- ZnO (film, 6% Al doped, transmittance fit): optical gap (measured) 3.42 eV
- Hg0.77Cd0.23Te (film, 1e+17 carriers per cm³, n-type, In-doped, infrared transmission): optical gap (measured) 0.22 eV
- BiPO4 (powder, Tauc-type extrapolation, hydrothermal powder, UV-Vis diffuse reflectance): optical gap (measured) 4.2 eV
- CoGa2O4 (Fd-3m, spinel, pseudo-direct, optical absorption): optical gap (measured) 3.55 eV
- AgGaGe4Se10 (200 K): optical gap (measured) 2.3 eV
- C3N5 (powder, graphitic, Tauc plot with exponent 1/2, UV-Vis DRS Tauc plot): optical gap (measured) 2.02 eV
- Cu2ZnSiS4 (powder, α, approximate, edge from α/β mixture, diffuse reflectance): optical gap (measured) 3.0 eV
- TmC82 (endohedral fullerene Tm@C82, C3v isomer, C3v cage isomer, absorption onset, optical conductivity onset): optical gap (measured) 0.8 eV
- Nb2O5 (amorphous, film, mobility gap, indirect-type extrapolation, anodic film heat-treated under vacuum, photocurrent spectroscopy): optical gap (measured) 3.45 eV
- GaP (optical absorption edge, 4 K): optical gap (measured) 2.33 eV
- Cd2PbO4 (amorphous, film, Tauc gap, degenerate n-type, optical absorption, 298 K): optical gap (measured) 1.8 eV
- C0.98N0.02 (amorphous, film, tetrahedral amorphous carbon, 2 at.% N): optical gap (measured) 0.75 eV
- Si (amorphous, film, hydrogenated a-Si:H, PECVD or HWCVD absorber, approximate): optical gap (measured) 1.8 eV
- CaV2O4 (polycrystal, calcium ferrite type, onset of interband conductivity, optical conductivity): optical gap (measured) 0.07 eV
- MnSi1.75 (direct): optical gap (measured) 0.66 eV
- ZnO (P63mc, film, wurtzite, 300 K): optical gap (measured) 3.2 eV
- Mg3Bi2 (amorphous, film, annealed at 200 K, 40.4 at.% Bi, optical absorption): optical gap (measured) 0.42 eV
- SnS (Pnma, approximate, undoped, optical measurement): optical gap (measured) 1.1 eV
- CdS (film, ILGAR film annealed at 375 C, chlorine-containing as grown): optical gap (measured) 2.45 eV
- SiC (F-43m, film, 3C, indirect exciton energy gap, not corrected for exciton binding; undoped n-type CVD film, photoluminescence excitation, 5 K): optical gap (measured) 2.39 eV
- CF (fluorographene, sheets dispersed in acetone, band-to-band emission peak, photoluminescence, 298 K): optical gap (measured) 3.8 eV
- NiO (film, cubic, 0.6 wt% Cu-doped, direct allowed, annealed at 873 K, Tauc plot): optical gap (measured) 3.42 eV
- PbI2 (excitonic transition at the band edge, seen for both polarisations): optical gap (measured) 2.5 eV
- Hg0.835Cd0.165Te (n-type, effective donors 4e16 cm-3, Burstein-Moss shifted above fundamental gap, infrared transmission, 250 K): optical gap (measured) 0.13 eV
- Cu3SbS3 (film): optical gap (measured) 1.83 eV
- Cu2FeSnSe4 (film, stannite, approximate, film grown at 400 C, UV-visible spectrophotometry): optical gap (measured) 1.18 eV
- ZnO (n-type doped, Burstein-Moss shifted): optical gap (measured) 3.7 eV
- In2O3 (film, direct, CVD grown, optical absorption extrapolation): optical gap (measured) 3.7 eV
- ZrO2 (film, orthorhombic, annealed in air at 1073 K, 75 nm thick, optical transmittance): optical gap (measured) 5.93 eV
- BaO (film, onset of strong absorption and photoconductivity, optical absorption): optical gap (measured) 3.7 eV
- NiO (onset of absorption tail, optical absorption): optical gap (measured) 3.1 eV
- In2O3 (film, direct allowed, 70 nm thick, annealed at 400 C, Tauc plot): optical gap (measured) 3.6 eV